Measured properties

By experiment, one obtains for Ni0.4876Ga0.5124 (polycrystal, for Ga, 1083 to 1384 K) an activation energy of diffusion of 37 kcal/mol. By experiment, one obtains for CaCO3 (calcite, 99.5% CaCO3, 0.5% MgCO3, for CO2) an activation energy of diffusion of 58 kcal/mol. Measurements on Pb (for Pb) yield an activation energy of diffusion of 27 kcal/mol. By experiment, one obtains for Pr (polycrystal, β, for In) an activation energy of diffusion of 29 kcal/mol. Measurements on Ag (for Sb, 923 to 1223 K) yield an activation energy of diffusion of 39 kcal/mol. Measurements on Zr (polycrystal, β, for Cr, 1153 to 1373 K) yield an activation energy of diffusion of 41 kcal/mol. Measurements on Sn (β, tetragonal, for Sn, along c) yield an activation energy of diffusion of 26 kcal/mol. By experiment, one obtains for Ag0.905Al0.095 (tracer diffusion in homogeneous alloy; percentages taken as atomic, for Ag, 973 to 1073 K) an activation energy of diffusion of 43 kcal/mol. By experiment, one obtains for Al (for Si, 738 to 873 K) an activation energy of diffusion of 31 kcal/mol. Measurements on Pd0.8Ag0.2 (for T) yield an activation energy of diffusion of 5.7 kcal/mol. By experiment, one obtains for Zn (for Zn) an activation energy of diffusion of 22 kcal/mol. Measurements on Cu0.714Ni0.286 (polycrystal, for Zn, 1143 to 1353 K) yield an activation energy of diffusion of 54 kcal/mol. Measurements on Ti0.846Fe0.154 (Im-3m, bcc, 17.5 wt% Fe, for Fe, 1119 to 1372 K) yield an activation energy of diffusion of 58 kcal/mol. Measurements on Sn (for In, along c, 454 to 494 K) yield an activation energy of diffusion of 26 kcal/mol. Measurements on FeS (P63/mmc, NiAs type, for Fe, along c, 623 to 970 K) yield an activation energy of diffusion of 21 kcal/mol. By experiment, one obtains for Nb0.2Ti0.8 (interdiffusion, from smoothed plot against composition, for Nb, 1273 to 1863 K) an activation energy of diffusion of 44 kcal/mol.